composition & method & standard entropy [cal/(mol K)] \\
\hline
Ag2O & experiment & 30 \\
La2O3 (measured from 16 K, estimated entropy below, 298.15 K) & experiment & 31 \\
Mn5N2 (298 K) & experiment & 45 \\
Fe0.95O (298 K) & experiment & 14 \\
Re (298.15 K) & experiment & 8.7 \\
CdBr2 (298 K) & experiment & 34 \\
ZnBr2 (298 K) & experiment & 33 \\
CsCN (298 K) & experiment & 33 \\
BaO2(H2O) & experiment & 25 \\
La2Te3 (298 K) & experiment & 53 \\
NdSe (298 K) & experiment & 22 \\